Reported measurements

composition, source, thermal conductivity [W/(m K)]
"Al6Si2O13 (ceramic, mullite, corrected to zero porosity, 373 K)", experimental, 6.112
"Bi2S2.91Cl0.09 (polycrystal, orthorhombic, lattice part, textured, perpendicular to pressing direction, >90% dense, 673 K)", experimental, 0.366